- Y3Al5O12 (Ia-3d, at 1060 nm, garnet, Nd-doped): refractive index (measured) 1.815
- Y2Ge2O7: refractive index (measured) 1.84
- Fe5(PO4)3(OH)5(H2O)3 (at 589 nm, beraunite, middle principal value): refractive index (measured) 1.786
- SiO2 (film, at 550 nm, layer in multilayer stack): refractive index (measured) 1.51
- NaSi3AlO8(H2O)1 (at 589 nm, middle principal value): refractive index (measured) 1.49
- TiO2 (P42/mnm, at 589 nm, rutile, synthetic, least principal value): refractive index (measured) 2.616
- Ca6(H2O)6Mn9O6(PO4)9(H2O)3 (Cc, at 589 nm, robertsite, least principal value): refractive index (measured) 1.775
- C (Fd-3m, diamond, red light): refractive index (measured) 2.409